Laboratory data

composition, source, melting point [°C]
Co, measured, 1500
ZnSe (congruent melting point), measured, 1522
"Y2O3 (ceramic, approximate, 10 mol% ThO2 additive)", measured, 2400
"Ta (Im-3m, bcc)", measured, 3017
"Rh (Fm-3m, fcc)", measured, 1962
NpF6 (orthorhombic), measured, 55.1
CuI (α), measured, 605
Nd2S3 (melts with decomposition), measured, 2010
Hg9Tl2Te10 (incongruent), measured, 440
Li4SiO4, measured, 1255
"EuPb3 (Pm-3m, AuCu3 type)", measured, 790
CaMnSiO4 (glaucochroite), measured, 1335